Reported measurements

Sn (heat of atomization at 25 C, 298 K) was studied experimentally, and its cohesive energy equals 301 kJ/mol.

Er (enthalpy of formation of the gas at 298 K, 298 K) was studied experimentally, and its cohesive energy equals 317.1 kJ/mol.